Values from experiment

compound	band gap (experimental) [eV]
ZnSnAs2 (sphalerite, high-temperature form, approximate, 298 K)	0.7
Ga2O3 (Fd-3m, film, γ (spinel type), indirect, undoped)	4.4